PbS and MgEr2S4 have band gaps of 0.41 and 2.38 eV, respectively.